Ce3PtIn11 has no band gap: it is a metal. For CePd2In, the band gap is zero. The band gap of CePt is 0 eV, as it is metallic. The band gap of CeCo3B2 is 0 eV, as it is metallic.